Reported measurements

formula & method & bond length [Å] \\
\hline
P(CN)3 (I-42d, mean, for P-C) & experiment & 1.78 \\